Experimental results

[experimental] W (fiber): Young's modulus = 390 GPa
[experimental] Fe (along [111]): Young's modulus = 273 GPa
[experimental] Si (derived from stiffness constants, along [100]): Young's modulus = 129.5 GPa
[experimental] Nb3Sn (Pm-3n, polycrystal, A15, bronze-processed layer on Nb core, deduced from composite reed, 1-2 at.% Cu, slightly Sn-poor, 298 K): Young's modulus = 130 GPa